composition	Debye temperature (measured) [K]
Ti0.77Mo0.23 (β, calorimetric)	313
CdSnAs2 (chalcopyrite, calorimetric, 0 K)	281
Gd	176
CuInS2 (I-42d, chalcopyrite, low-temperature limit, T to 0 K)	273
Ca (calorimetric)	225
Si (diamond-type, calorimetric)	636
Cr (Im-3m, bcc, calorimetric, 0 K)	598
Mg (above 30 K)	326
Cu (elastic)	365
Al (elastic)	428.2
AgBr (fit at T near theta/2, calorimetric)	140
In (Debye fit where cv is half the Dulong-Petit value, calorimetric)	129